compound	extinction coefficient (measured)
LiF (at 84.92 nm)	0.74
Ni (film, about 630 nm implied by the tabulated k and absorptivity)	3.71
Mn (at 245 nm)	1.67
Cr3Si (film, at 619.9 nm, polycrystalline film)	1.574
Al (at 10000 nm, 300 K)	90
V (at 589 nm)	3.13
SiO2 (amorphous, at 7936.5 nm, vitreous silica)	0.23
Se (at 560 nm, along c)	1.1926
Zr (film, about 630 nm implied by the tabulated k and absorptivity)	3.31
CdS (film, at 400 nm, evaporated layer)	0.54
Ba (at 578 nm, in vacuum)	1.52
Co (at 633 nm, along c)	4.09
Ag (at 1550 nm)	9.29
Cs (at 589 nm)	1.19
InP (at 193.7 nm)	2.008
Cu (film, at 700 nm)	4.049